Laboratory data

Al2O3 (theoretical density) by measurement -> density 3.9 g/cm³